Reported measurements

formula & method & cohesive energy [kcal/mol] \\
\hline
Ti (standard enthalpy of formation of gaseous atoms) & experiment & 113 \\
Ti (heat of sublimation) & experiment & 112 \\